Experimental results

| compound | longitudinal speed of sound [km/s], experimental |
|---|---|
| Bi12GeO20 (along [111], 298 K) | 3.4 |
| Ge | 5.3 |
| CdTe (cubic, along [111], 293 K) | 3.4 |
| B | 14 |